Laboratory data

formula & method & thermal conductivity [W/(cm K)] \\
\hline
LaB6 (polycrystal, fused sample, approximate, 1300 K) & experiment & 0.84 \\
Al (high-purity, 800 K) & experiment & 2.2 \\
UO2 (Fm-3m, fluorite, 523 K) & experiment & 0.053 \\
C (Fd-3m, film, diamond, CVD polycrystalline film 0.32 mm thick, in-plane, sample SQ-F) & experiment & 5.9 \\
YBa2Cu3O7 (in the basal plane, 90 K) & experiment & 0.1 \\
ThO2 (1600 K) & experiment & 0.028 \\
Ge (doped, resistivity 0.0010 ohm cm) & experiment & 0.64 \\
AlN (P63mc, wurtzite, synthetic crystal, oxygen 3e20 per cm3, sample 1, 300 K) & experiment & 2 \\